Laboratory data

Researchers measured CoO (Fm-3m, rock salt, from stiffness constants) and found that its bulk modulus is 185.1 GPa.

Researchers measured TmSe0.32Te0.68 and found that its bulk modulus is 37 GPa.